Values from experiment

## Na2Ti2O3(Si2O6) (Pbcn, lorenzenite, calculated from X-ray cell)
Experimental results
density: 3.4 g/cm³

## Ba(OH)2 (293 K)
Experimental results
density: 4.5 g/cm³

## SiO2 (β-quartz)
Experimental results
density: 2.5 g/cm³

## Bi
Experimental results
density: 9.9 g/cm³